Measured properties

In the laboratory, Pb shows a melting point of 327.7 °C.